Laboratory data

Task: give the experimental result for La1.8Sr0.2CuO4.
Answer: superconducting temperature 36.5 K

Q: What superconducting temperature has been measured for La (cubic)?
A: 5.95 K.

Q: What superconducting temperature has been measured for LuRh4B4?
A: 11.36 K.

Q: What superconducting temperature has been measured for (CaFeAs)10Pt4As8 (P-1, 10-4-8 type, maximum Tc)?
A: 35 K.

Task: give the experimental result for HgBa2CaCu2O6.
Answer: superconducting temperature 127 K

Q: What superconducting temperature has been measured for TaNb2HfZrTi (film, bcc, pulsed laser deposited at 520 C on Al2O3)?
A: 7.3 K.

Task: give the experimental result for K3C60 (face-centred cubic fulleride, approximate).
Answer: superconducting temperature 20 K

Q: What superconducting temperature has been measured for Nb3Ir (Pm-3n, A-15)?
A: 1.6 K.

Q: What superconducting temperature has been measured for V3Si (Pm-3n, A15)?
A: 17 K.

Q: What superconducting temperature has been measured for V3AsN (Cmcm, filled Re3B type)?
A: 2.6 K.

Q: What superconducting temperature has been measured for Nb0.8Sn0.2 (Pm-3n, A15 (Cr3O type), highly disordered, fired at 1800 C for 3 h)?
A: 5.6 K.

Task: give the experimental result for YB12 (Fm-3m, UB12 type).
Answer: superconducting temperature 4.7 K

Task: give the experimental result for Eu0.13HfNCl.
Answer: superconducting temperature 25.8 K

Q: What superconducting temperature has been measured for Bi2Sr2CuO6 (Bi-2201, tetragonal)?
A: 10 K.

Q: What superconducting temperature has been measured for Tc (P63/mmc, hcp)?
A: 7.92 K.

Q: What superconducting temperature has been measured for Ag0.63Al0.37?
A: 0.11 K.

Task: give the experimental result for Tl0.5Pb0.5Sr2CaCu2O7 (Tl1212).
Answer: superconducting temperature 80 K

Q: What superconducting temperature has been measured for Y2PdGe3 (AlB2-derived hexagonal)?
A: 3 K.

Task: give the experimental result for Rb3C60 (onset, approximate).
Answer: superconducting temperature 30 K

Q: What superconducting temperature has been measured for TaSe2 (2H)?
A: 0.14 K.

Q: What superconducting temperature has been measured for AuSn4 (D1c)?
A: 2.38 K.

Task: give the experimental result for Sr3Cu2O5 (I4/mmm, maximum Tc, oxygen content 5+δ).
Answer: superconducting temperature 100 K

Q: What superconducting temperature has been measured for SmO0.7F0.3FeAs?
A: 54.6 K.

Q: What superconducting temperature has been measured for TlBa2Ca3Cu4O11?
A: 108 K.